Experimental results

As measured, GaAs is found to have a cohesive energy of 649 kJ/mol.

As measured, Mn (standard enthalpy of atomisation from the element's standard state, not 0 K energy) is found to have a cohesive energy of 284 kJ/mol.

As measured, Os (hcp, atomization enthalpy at 298.15 K, not 0 K, 298.15 K) is found to have a cohesive energy of 783 kJ/mol.

As measured, K (standard enthalpy of atomisation) is found to have a cohesive energy of 89.62 kJ/mol.

As measured, Os (P63/mmc, hcp, sublimation enthalpy at 298 K, 298 K) is found to have a cohesive energy of 791 kJ/mol.

Nb (standard enthalpy of atomisation from the element's standard state, not 0 K energy) was studied experimentally, and its cohesive energy equals 723 kJ/mol.

As measured, Mo (Im-3m, bcc, heat of sublimation at 0 K, 0 K) is found to have a cohesive energy of 650 kJ/mol.

Lu (heat of sublimation at 298 K, 298 K) was studied experimentally, and its cohesive energy equals 427.6 kJ/mol.

B (standard enthalpy of atomisation, 298 K) was studied experimentally, and its cohesive energy equals 582 kJ/mol.

Ag (enthalpy of atomisation at 298 K, 298 K) was studied experimentally, and its cohesive energy equals 284.55 kJ/mol.

As measured, Ag (enthalpy of atomization at 298.15 K, 298.15 K) is found to have a cohesive energy of 284.6 kJ/mol.

As measured, Li (atomization enthalpy) is found to have a cohesive energy of 159 kJ/mol.

SiC (F-43m, zincblende) was studied experimentally, and its cohesive energy equals 1185 kJ/mol.

Ho (enthalpy of atomization) was studied experimentally, and its cohesive energy equals 301 kJ/mol.

S (enthalpy of atomization at 298 K, from standard state, 298 K) was studied experimentally, and its cohesive energy equals 276.98 kJ/mol.

Mn (standard enthalpy of atomization, not 0 K) was studied experimentally, and its cohesive energy equals 281 kJ/mol.